Laboratory data

According to lab measurements, BeO (ceramic, sintered, 99.5% purity) has a thermal conductivity of 2.4 W/(cm K). In the laboratory, KH2PO4 (along a, 76.4 K) shows a thermal conductivity of 0.0716 W/(cm K). In the laboratory, ZnSe shows a thermal conductivity of 0.2 W/(cm K). In the laboratory, K (Im-3m, bcc) shows a thermal conductivity of 1.01 W/(cm K). In the laboratory, Al6Si2O13 (polycrystal, mullite, electrocast, aligned needles, in the basal plane, 392.2 K) shows a thermal conductivity of 0.0243 W/(cm K). In the laboratory, C (Fd-3m, diamond, CVD diamond) shows a thermal conductivity of 22 W/(cm K). According to lab measurements, C (Fd-3m, diamond, synthetic type IIA, 0.07% C13, 298 K) has a thermal conductivity of 31.9 W/(cm K). In the laboratory, Au (99.999+% pure, 600 K) shows a thermal conductivity of 3.04 W/(cm K).